Band gap
- strontium oxide (SrO): 5.8 eV
- calcium tantalum oxynitride (CaTaO2N): 2.4 eV